Reported measurements

In the laboratory, NaF (298.15 K) shows a standard entropy of 51 J/(mol K). According to lab measurements, CaSO4 (anhydrite, 298 K) has a standard entropy of 106 J/(mol K).